Laboratory data

composition	bond length (measured) [Å]
Yb3Fe5O12 (Ia-3d, garnet, octahedral Fe site, for Fe-O, 673 K)	2.025
TiF4 (ZrCl4 type, shortest of the inequivalent bonds, for Ti-F)	1.716
BaTiO3 (tetragonal, long Ti-OI bond, apical oxygen, for Ti-O, 291 K)	2.17
BeO (4-coordinated, for Be-O)	1.65
HgTe (for Hg-Te)	2.78
Hg (I4/mmm, β, phase formed by applying pressure, for Hg-Hg, 77 K)	2.825
CaS (for Ca-S)	2.846
TiO2 (P42/mnm, rutile, longer of two Ti-O distances, for Ti-O)	1.983
GdCl3(H2O)6 (for Gd-Cl)	2.76
Co (hcp, for Co-Co)	2.51
BaSO4 (barite, average over the 12 M-O bonds of the polyhedron, for Ba-O)	2.952
ZnSb (Pbca, shortest of three Zn-Sb distances, for Zn-Sb)	2.64